Experimental results

Task: give the experimental result for Ge (acceptor, ionisation energy, for B).
Answer: defect level above the valence band 10.47 meV

Task: give the experimental result for Ge (singly ionized double acceptor Hg-, for Hg, 10 K).
Answer: defect level above the valence band 230 meV

Task: give the experimental result for SiC (P63mc, 4H, acceptor, cubic Si site, relies on gap of 3287 meV, for Al).
Answer: defect level above the valence band 201.3 meV

Task: give the experimental result for GaAs (film, substitutional shallow acceptor, for C).
Answer: defect level above the valence band 25 meV

Q: What defect level above the valence band has been measured for GaAs (acceptor ionization energy, for Ge)?
A: 40 meV.

Task: give the experimental result for Ge (acceptor, 0/-, substitutional, for Tl).
Answer: defect level above the valence band 13.5 meV

Task: give the experimental result for ZnSe (acceptor, for Na).
Answer: defect level above the valence band 100 meV

Task: give the experimental result for ZnSe (film, acceptor, shallow, corrected to unstrained ZnSe, for P).
Answer: defect level above the valence band 88.4 meV